formula, source, core-level binding energy [eV]
"TiO2 (film, 2p3/2, surface oxide on Ti-Fe multilayer, for Ti)", measured, 458.4
"TiO2 (2p3/2, C 1s reference 284.8 eV, for Ti)", measured, 458.7
"LaTi0.5Cu0.5O3 (perovskite, O 1s, spent catalyst after H2 reduction and CO hydrogenation, for O)", measured, 529.6
"Au (5s (O1), for Au)", measured, 107.8
"Ca (film, 2p3/2, metallic Ca film on SiO2, for Ca)", measured, 346.5
"Th (6p3/2, for Th)", measured, 16.6
"TiO2 (film, 2p1/2, Cr-doped micro-arc oxidation film, for Ti)", measured, 464.5
"Ni (3s, for Ni)", measured, 110.9
"Mo (3d5/2, ion etched, for Mo)", measured, 227.5
"GdTaO4 (3d3/2, relative to vacuum level, for Gd)", measured, 1227.7
"SiC (F-43m, film, β (3C), C 1s, bulk component, under graphene overlayer, for C)", measured, 282.9
"Mo (3d5/2, for Mo)", measured, 227
"CeO2 (film, Ce 3d, as-deposited film on stainless steel, 100% Ce4+, for Ce)", measured, 883
"GaF3(H2O)3 (Ga 3d, ionization energy corrected for charging, for Ga)", measured, 26.8
"Ni (film, 2p1/2, before oxygen radical treatment, for Ni)", measured, 870.3
"GaP (3d, relative to valence-band maximum, for Ga)", measured, 18.76